formula	ferroelectric Curie temperature (measured) [K]
BiMnO3 (perovskite)	750
Cd0.9Zn0.1Te	390
Pb2FeNbO6 (perovskite, relaxor)	387
SrTiO3 (perovskite, 18O isotope-substituted (SrTi18O3); ordinary 16O crystal stays paraelectric)	24
KTa0.63Nb0.37O3	280
BaTiO3 (uppermost of three listed transitions)	406
NaNH4SeO4(H2O)2 (lecontite family)	180
YMnO3 (hexagonal, structural transition from centrosymmetric P63/mmc to polar P63cm)	1270
PbBi2Nb2O9 (ceramic, orthorhombic)	833
YbFeO3 (film, hexagonal, upper of two-step transition)	470
Cd0.9Zn0.1Te (zinc-blende (paraelectric phase))	390
BaTiO3 (cubic to tetragonal transition)	403
TbMnO3 (orthorhombic perovskite, approximate, onset of cycloidal spin order)	28
BaTiO3 (perovskite, cubic m3m to tetragonal 4mm transition)	403
SbSBr (Bridgman grown)	39
Li0.01Na0.99NbO3 (ceramic, on heating, residual antiferroelectric regions)	604
Cd0.9Zn0.1Te (zincblende)	393
GeTe (α, rhombohedral, Ge-rich)	730
KH2AsO4	97
SrBi2Ta2O9 (bismuth layer structure)	583
CoCr2O4	26
Ba0.5Sr0.5Nb2O6	392
NH4HSO4 (upper Curie point; ferroelectric only between 154 K and 270 K)	270
GeTe (cubic to rhombohedral transition)	670
RbH2PO4	147.1